{"formula": "MgO (Fm-3m, periclase, 373 K)", "source": "lab-measured", "thermal conductivity [W/(m K)]": 34}
{"formula": "Cu (electrotechnical grade, 293 K)", "source": "lab-measured", "thermal conductivity [W/(m K)]": 394}
{"formula": "Na0.015Sn0.985Se (polycrystal, p-type, parallel to pressing direction, 773 K)", "source": "lab-measured", "thermal conductivity [W/(m K)]": 0.33}
{"formula": "SiC (ceramic, porosity below 2%, 293 K)", "source": "lab-measured", "thermal conductivity [W/(m K)]": 125}